Values from experiment

composition	diffusion prefactor D0 (measured) [cm²/s]
Si (interstitial diffusion, for Na)	0.00165
CdTe (Te-saturated, for Te, 783 to 1203 K)	0.000166
Mo0.199Nb0.801 (intrinsic diffusion coefficient, for Nb)	13000
InSb (for Ag, 713 to 783 K)	1e-07
Ag (dilute, for O, 685 to 1135 K)	0.027
HgTe (for Cd, 523 to 623 K)	0.00031
Li (self-diffusion, for Li)	0.39
CoAl2O4 (spinel, for Co, 1273 to 1673 K)	8
Nb (for N, 323 to 2273 K)	0.098
Ni0.982Mo0.018 (for C, 773 to 1073 K)	1
Fe3Al (Pm-3m, B2, approximate composition, for Fe)	3.8
Ca5(PO4)3F (fluorapatite, high-temperature term of two-term fit, for Ca, along c, 1000 to 1800 K)	9300000
Fe (dilute, paramagnetic range below 911 C, for Ni, 1033 to 1184 K)	1.98
Ti (alpha, for C, 873 to 1073 K)	0.00079
Cr (for Fe, 1203 to 1513 K)	0.2
Au (Fm-3m, fcc, for Au)	0.091
Ag (for Ag, 773 to 1173 K)	0.44
Ni (for H, 373 to 623 K)	0.00712
Se (for In, 490 K)	5.2e-06
SiO2 (amorphous, film, Cl-implanted thermal oxide, fit to out-diffusion above 700 C, for Cl)	2e-06
Ni0.879Cu0.121 (for Cu, 1327 to 1533 K)	1.5
Fe (α, for Cu, 1068 to 1175 K)	4.2
Cu0.99Si0.01 (chemical interdiffusion, for Si, 973 to 1078 K)	0.19
Mg2SiO4 (forsterite, for O, 1548 to 1898 K)	0.0035